Values from experiment

composition & method & linear thermal expansion coefficient [10⁻⁶/K] \\
\hline
Ta (bcc, room temperature or 0-100 C mean) & experiment & 6.5 \\
Cr (only 700 C given, may be mean up to it, 973 K) & experiment & 9.4 \\
Dy (P63/mmc, hcp, 293 K) & experiment & 9 \\
KI (293 K) & experiment & 41 \\
Al2O3 (filament) & experiment & 8.3 \\
USi2 (P6/mmm, β, AlB2 type, along a) & experiment & 55 \\
SrO (cubic, 298 to 1473 K) & experiment & 14 \\
CaSiO3 (β, 298 to 973 K) & experiment & 5.9 \\
LiIO3 (P63, in the basal plane) & experiment & 28 \\
CeSi2 (tetragonal) & experiment & 10 \\
SiO2 (approximate; crystalline, in the basal plane, 273 to 473 K) & experiment & 18 \\
KMg3(Si3Al)O10F2 (fluor-phlogopite, mean, above 400 C, along b) & experiment & 4.8 \\